Experimental results

Measurements on C (Fd-3m, film, diamond, P-doped, 3e18 cm-3 phosphorus, Hall, 300 K) yield an electron mobility of 180 cm²/(V s).

Measurements on PtSb2 (300 K) yield an electron mobility of 420 cm²/(V s).

By experiment, one obtains for SnO2 (300 K) an electron mobility of 100 cm²/(V s).

By experiment, one obtains for SiC (P63mc, 6H, lightly doped n-type epitaxial layer, in the basal plane, 298 K) an electron mobility of 450 cm²/(V s).

Measurements on Si0.89Ge0.11 (amorphous, film, hydrogenated (a-Si1-xGex:H), glow discharge, drift, 300 K) yield an electron mobility of 0.4 cm²/(V s).

By experiment, one obtains for GaN (film, 1e+17 carriers per cm³, n-type, 1 um layer on sapphire, 298 K) an electron mobility of 100 cm²/(V s).

Measurements on Ba0.06Yb0.22Co3.77Fe0.23Sb12 (Im-3, 3e+20 carriers per cm³, filled skutterudite, n-type, 298 K) yield an electron mobility of 21.3 cm²/(V s).

By experiment, one obtains for GaAs (film, 1.1e+16 carriers per cm³, n-type MOVPE epilayer, 77 K) an electron mobility of 15400 cm²/(V s).

Measurements on ZnO (film, 1.7e+20 carriers per cm³, In-doped, 3 at%, on i-ZnO layer) yield an electron mobility of 12.5 cm²/(V s).

Measurements on InP (film, 6.3e+15 carriers per cm³, n-type epilayer, unintentionally doped, Hall) yield an electron mobility of 3900 cm²/(V s).

Measurements on KBr yield an electron mobility of 12 cm²/(V s).

Measurements on GaAs (F-43m, zincblende, highest value obtained, drift, 300 K) yield an electron mobility of 9200 cm²/(V s).

By experiment, one obtains for GaAs0.85Sb0.15 (film, 1e+18 carriers per cm³, liquid-phase epitaxial film, 300 K) an electron mobility of 1700 cm²/(V s).

By experiment, one obtains for GaAs (doped 1e17-1e18 cm-3) an electron mobility of 4000 cm²/(V s).

By experiment, one obtains for InAs (low field, intrinsic or lightly doped, 300 K) an electron mobility of 40000 cm²/(V s).

By experiment, one obtains for InP (film, 2e+15 carriers per cm³, undoped epitaxial layer, 4000 G, Hall, 300 K) an electron mobility of 5350 cm²/(V s).

By experiment, one obtains for ZnO (film, 1.1e+20 carriers per cm³, undoped, degenerate n-type) an electron mobility of 120 cm²/(V s).

By experiment, one obtains for SiC (intrinsic, 300 K) an electron mobility of 300 cm²/(V s).

Measurements on InSb (6.5e+14 carriers per cm³, n-type, ohmic (low field), 77 K) yield an electron mobility of 440000 cm²/(V s).

Measurements on GaAs (film, 4e+16 carriers per cm³, n-type, Se-doped, approximate average for 8-25 um heteroepitaxial films on sapphire) yield an electron mobility of 4000 cm²/(V s).

By experiment, one obtains for Ga0.2In0.8As (film, single-crystal epitaxial film, n = 1e15 to 1e16 cm-3, 300 K) an electron mobility of 10000 cm²/(V s).

By experiment, one obtains for AlAs (F-43m, zincblende, 300 K) an electron mobility of 200 cm²/(V s).

Measurements on In2Te3 (F-43m, sphalerite, high-temperature, approximate, 298 K) yield an electron mobility of 10 cm²/(V s).

By experiment, one obtains for CdGeAs2 (I-42d, chalcopyrite, approximate guide value for pure material, 298 K) an electron mobility of 2000 cm²/(V s).